| compound | Curie temperature [K], lab-measured |
|---|---|
| La0.7Pb0.3MnO3 (perovskite) | 358 |
| MnSi (P213, film, B20, highest among flash-lamp-annealed films on Si, raised above bulk value) | 41 |
| Gd3Al2 | 282 |
| Mn0.6Ga0.4 (η, CuAu-type face-centered tetragonal) | 640 |
| Bi0.5Sr0.4Pb0.1Fe0.5Cr0.25Nb0.25O3 (perovskite, approximate) | 470 |
| Fe0.25Cr0.75 (approximate) | 170 |
| Y3GaFe4O12 | 450 |
| CuRh1.9Cr0.1Se4 (approximate) | 5 |